As measured, Ca2SiO4 (γ, 298 K) is found to have a density of 2.97 g/cm³.
AlN (ceramic, >99.8% purity) was studied experimentally, and its density equals 3.25 g/cm³.
Ag (approximate mean of several sources) was studied experimentally, and its density equals 10.505 g/cm³.
SiC (F-43m, β (zincblende)) was studied experimentally, and its density equals 3.215 g/cm³.
Se0.05Te0.95 (trigonal) was studied experimentally, and its density equals 6.2 g/cm³.
MgF2 (sellaite, X-ray density) was studied experimentally, and its density equals 3.174 g/cm³.
As measured, K3Fe(CN)6 (monoclinic) is found to have a density of 1.858 g/cm³.
As measured, B (tetragonal, 298 to 300 K) is found to have a density of 2.31 g/cm³.